Researchers measured KFe3FeSi3O10(OH)2 (ferriannite, Fe2+ at M1 site, for Fe, 298 K) and found that its quadrupole splitting is 2.16 mm/s.
When Mg1.34Fe0.66SiO4 (Pnma, olivine, Fe2+ at M1 site; lunar olivine, for Fe, 542 K) is measured, the quadrupole splitting is 2.5 mm/s.
Researchers measured Na2Mg3Fe2Si8O22(OH)2 (magnesioriebeckite, Fe2+ at M3 site, natural sample, unheated, for Fe, 298 K) and found that its quadrupole splitting is 2.59 mm/s.
Researchers measured Fe0.6Mg0.4 (amorphous, film, as-prepared by coevaporation, mean composition, for Fe, 293 K) and found that its quadrupole splitting is 0.52 mm/s.
Researchers measured FeZnF5(H2O)7 (for Fe, 293 K) and found that its quadrupole splitting is 0.47 mm/s.
Researchers measured CaFe3Si2O8(OH) (ilvaite, Fe2+ at B site, for Fe, 295 K) and found that its quadrupole splitting is 2.45 mm/s.
Researchers measured Ca2Fe2O5 (tetrahedral site, for Fe, 4.2 K) and found that its quadrupole splitting is 1.38 mm/s.
Researchers measured Fe2Mg0.1Al0.1Si4O10(OH)2 (pyrophyllite, octahedral Fe3+, 7% of area, for Fe, 298 K) and found that its quadrupole splitting is 1.22 mm/s.
When Sr0.95Ca0.05Fe0.5Co0.5O2.67 (cubic perovskite, nucleogenic 57Fe on Co sites, doublet B of three-doublet fit, for Fe, 298 K) is measured, the quadrupole splitting is 0.46 mm/s.
Researchers measured YBa2Cu2.94Fe0.06O7 (powder, third of three doublets; oxygen content 7-delta, for Fe, 300 K) and found that its quadrupole splitting is 0.52 mm/s.
When FeCO3 (siderite, mineral in I-coal sample, for Fe, 298 K) is measured, the quadrupole splitting is 1.81 mm/s.
Researchers measured FeSO4(H2O)4 (for Fe) and found that its quadrupole splitting is 3.17 mm/s.
Researchers measured Fe3(PO4)2(OH)2 (barbosalite, Fe2+ site, 27% area, natural sample 2, for Fe, 298 K) and found that its quadrupole splitting is 3.56 mm/s.
Researchers measured Pr2Fe14B (16k2 site, for Fe, 298 K) and found that its quadrupole splitting is 0.09 mm/s.
Researchers measured CaLaBaCu2.85Fe0.15O7 (P4/mmm, doublet F/C, Fe at Cu(2) site, for Fe, 298 K) and found that its quadrupole splitting is 0.45 mm/s.
Researchers measured BiFeO3 (rhombohedrally distorted perovskite, for Fe, 677 K) and found that its quadrupole splitting is 0.54 mm/s.
When FeOOH (γ, for Fe, 300 K) is measured, the quadrupole splitting is 0.594 mm/s.
When Y2BaZnO5 (powder, dilute Fe dopant, signal of 48% area, for Fe) is measured, the quadrupole splitting is 0.49 mm/s.
When Cs3Fe(CN)6 (for Fe, 300 K) is measured, the quadrupole splitting is 0.36 mm/s.
Researchers measured Cu0.5Co0.5Fe2O4 (powder, spinel, B site, magnetic sextet, for Fe, 298 K) and found that its quadrupole splitting is 0.0608 mm/s.
When Cu3(Fe(CN)6)2 (for Fe, 80 K) is measured, the quadrupole splitting is 0.75 mm/s.
When FeOOH (Pnma, goethite (α), paramagnetic doublet above Néel temperature, approximate, for Fe) is measured, the quadrupole splitting is 0.5 mm/s.
When AgAlTe2 (for Te) is measured, the quadrupole splitting is 4.2 mm/s.
Researchers measured Fe(PO2F2)3 (for Fe, 178 K) and found that its quadrupole splitting is 0.35 mm/s.